According to lab measurements, BaMgF4 (isothermal, 293 K) has a piezoelectric coefficient e35 of -0.14 C/m².